formula & method & refractive index \\
\hline
Si (at 2200 nm) & experiment & 3.44 \\
PbU7O22(H2O)12 (at 589 nm, vandendriesscheite, middle principal value) & experiment & 1.85 \\
Ti (polycrystal, at 443 nm) & experiment & 1.68 \\
As2S3 (P21/c, at 589 nm, orpiment, middle principal value) & experiment & 2.81 \\
TiO2 (film, at 589 nm, ion beam-sputtered film) & experiment & 2.45 \\
BaFe2Si2O7 (at 589 nm, andremeyerite) & experiment & 1.74 \\
Te (amorphous, low-energy limit n(0)) & experiment & 3.3 \\
SrTiO3 (Pm-3m, at 633 nm, cubic perovskite, 298 K) & experiment & 2.38 \\
MgSO4(H2O)7 (at 361 nm, middle principal value, 293 K) & experiment & 1.4736 \\
(ZrO2)0.85(MnO)0.15 (at 633 nm, cubic) & experiment & 2.18 \\
MgF2 (P42/mnm, at 589 nm, sellaite, relative to air, in the basal plane) & experiment & 1.379 \\
Na2SO4 (at 589 nm, thenardite, greatest principal value) & experiment & 1.48 \\
CaMgSiO4 (at 589 nm, monticellite, greatest principal value) & experiment & 1.668 \\
H4Fe2Si2O9(H2O)2 (at 589 nm, canbyite, average, indices variable, greatest principal value) & experiment & 1.582 \\
H2O (P63/mmc, at 706 nm, ice Ih, relative to vacuum, in the basal plane, 270.15 K) & experiment & 1.306 \\
Er2OSiO4 (at 589 nm, least principal value) & experiment & 1.807 \\